Laboratory data

composition, source, superconducting temperature [K]
La2Ba2CaCu5O9 (slight oxygen excess), experimental, 79
UPt3 (trigonal), experimental, 0.5
"Pb (polycrystal, transition midpoint, zero field)", experimental, 7.1998
"Nb0.782Ge0.218 (Pm-3n, film, A15, onset)", experimental, 16.8
AuSn4 (D1_c (PtSn4 type)), experimental, 2.38
PbMo6Se8 (Chevrel), experimental, 3.8
"Bi (film, deposited on cold substrate)", experimental, 6
"YBa2Cu3O7 (film, approximate; MOCVD film on MgO and SrTiO3, oxygen annealed)", experimental, 92
"HgBa2CuO4 (Hg1201, optimally doped)", experimental, 98
In (fct), experimental, 3.4035
"ErRh4B4 (re-entrant, returns to normal state at 0.9 K)", experimental, 8.7
"Th (Fm-3m, fcc)", experimental, 1.4
KFe2As2, experimental, 4
"Tl2(Ba0.75Sr0.25)2Ca2Cu3O10 (I4/mmm, ceramic, Tl-2223, zero resistivity; nominal formula, Tl content 1.85)", experimental, 114
BaPb0.75Bi0.25O3 (perovskite), experimental, 13
Pb, experimental, 7.201
Fe3Si5Tm2 (Sc2Fe3Si5 type), experimental, 1.3
Tl2Ba2CaCu2O8 (Tl2212), experimental, 114
"LuBa2Cu3O7 (film, epitaxial on LaAlO3, oxygen content 7-delta, highest achieved)", experimental, 89
LaFe4P12 (filled skutterudite), experimental, 4.1
Ti0.97Rh0.03 (cubic), experimental, 1
"Rb3C60 (powder, fcc, onset, nominal composition, C60 grown from toluene)", experimental, 30
"V (Im-3m, film, bcc, thin film)", experimental, 6.01
"Ta3Sn (Pm-3n, A15)", experimental, 8.35
Co3Th7, experimental, 1.83
"Ti45Nb40Si15 (amorphous, melt-quenched amorphous alloy)", experimental, 5.1
Nb0.77Zr0.23, experimental, 10.8
"CMo0.83Ti0.17 (Fm-3m, B1)", experimental, 10.2
Nb3P (tP32 (Ti3P type)), experimental, 1.8
"Ta0.335Nb0.335Zr0.11Hf0.11Ti0.11 (Im-3m, bcc)", experimental, 7.75
"Mo2C (hexagonal, L'3 type)", experimental, 2.78
Y2C2Br2, experimental, 5.04